Zn (wrought metal) | experimental | density 7.13 g/cm³
Pb (initial density of shock-test sample) | experimental | density 11.35 g/cm³
ZnSe (polycrystal, hot-pressed) | experimental | density 5.3 g/cm³
NbC0.884 (Fm-3m, NaCl type) | experimental | density 7.82 g/cm³
C (Fd-3m, diamond, bort variety) | experimental | density 3.5 g/cm³
VBr3 (R-3) | experimental | density 4.41 g/cm³
ThS (Fm-3m, NaCl type) | experimental | density 9.57 g/cm³
Ge2SbTe4 (amorphous, film) | experimental | density 5.9 g/cm³
NaClO4(H2O) (rhombohedral) | experimental | density 2.02 g/cm³
VBr2 (P-3m1) | experimental | density 4.61 g/cm³
Cu2GeSe3 | experimental | density 5.65 g/cm³
Cu0.706Zn0.294 (polycrystal, annealed 70-30 brass) | experimental | density 8.5 g/cm³
Sn (lower of two allotrope values, 293 K) | experimental | density 5.8 g/cm³
Ca4Mg(B4O6(OH)6)(CO3)2 (C2/m, borcarite, measured specific gravity) | experimental | density 2.77 g/cm³
SiC (whisker, 293 K) | experimental | density 3.2 g/cm³
FeTa2O6 (skogbolite, tetragonal, specific gravity of mineral) | experimental | density 7.8 g/cm³
W (polycrystal, commercial wire) | experimental | density 19.3 g/cm³
Te (α, specific gravity 60/60 F, 289 K) | experimental | density 6.24 g/cm³
Li2WTeO6 (P21/c, calculated from unit cell) | experimental | density 5.729 g/cm³
(NH4)2Ca(B4O5(OH)4)2(H2O)8 (P212121, calculated from X-ray cell) | experimental | density 1.651 g/cm³
CsCl (cubic) | experimental | density 3.97 g/cm³
BeF2 (amorphous, 298 K) | experimental | density 1.986 g/cm³
Li(N2H5)BeF4 (Pna21) | experimental | density 1.87 g/cm³
Pb4(CO3)Cl6(H2O) (barstowite) | experimental | density 5.77 g/cm³
NaMgAl5(PO4)4(OH)6(H2O)2 (matioliite, calculated from X-ray cell) | experimental | density 2.948 g/cm³
SrZr0.955Ti0.045O3 (theoretical density from X-rays) | experimental | density 5.45 g/cm³
Nb (Im-3m, bcc, 293 K) | experimental | density 8.6 g/cm³
PbFe3(PO4)(SO4)(OH)6 (corkite, calculated from lattice parameters) | experimental | density 4.281 g/cm³
KMgCl3(H2O)6 (carnallite) | experimental | density 1.61 g/cm³
HfSiO4 (tetragonal, 298 K) | experimental | density 7 g/cm³
MgF2 (P42/mnm, sellaite) | experimental | density 3.171 g/cm³
V10O24(H2O)12 (bariandite) | experimental | density 2.7 g/cm³